[measured] V2O5 (film, orthorhombic): optical gap = 2.3 eV
[measured] SnO2 (film, sputtered in 2% O2/Ar, unheated substrate, Tauc plot): optical gap = 3.8 eV